{"formula": "Cu2(OH)3Cl (P21/m, botallackite, from X-ray cell)", "source": "measured", "density [g/cm³]": 3.6}
{"formula": "Ge (Fd-3m, diamond, 300 K)", "source": "measured", "density [g/cm³]": 5.3}